Experimental results

In the laboratory, CoO (fcc) shows a Curie-Weiss temperature of -280 K.

In the laboratory, SrTbO3 (pseudocubic perovskite) shows a Curie-Weiss temperature of -36 K.

According to lab measurements, ScC82 (powder, endohedral metallofullerene Sc@C82, solvent-free microcrystals, slow cooled, fit 60-110 K) has a Curie-Weiss temperature of -107 K.

In the laboratory, Cr2O3 shows a Curie-Weiss temperature of -550 K.

According to lab measurements, Mn2W(CN)8(H2O)8 (Curie-Weiss fit above 2 K) has a Curie-Weiss temperature of -5.143 K.

In the laboratory, Fe0.5409Co0.4591Cl2 (in the basal plane) shows a Curie-Weiss temperature of 14.84 K.

In the laboratory, Fe0.02Co0.98Sb3 (skutterudite, nominal Fe content) shows a Curie-Weiss temperature of -2.52 K.

According to lab measurements, Ce2S3 (γ) has a Curie-Weiss temperature of -64 K.

According to lab measurements, Mn0.011Au0.989 (approximate, spin-glass alloy) has a Curie-Weiss temperature of 1 K.

In the laboratory, K4MnCl6 (R-3c, powder, K4CdCl6 type, fit above 95 K) shows a Curie-Weiss temperature of -7.8 K.

In the laboratory, YbNi2Sn (fit over 78-300 K) shows a Curie-Weiss temperature of -38 K.

According to lab measurements, TmCo2Si2 (I4/mmm) has a Curie-Weiss temperature of -8 K.